Reported measurements

Cd4Sb3 (β) by measurement -> hole mass 0.35 m_e
Ge (Fd-3m, diamond, split-off) by measurement -> hole mass 0.08 m_e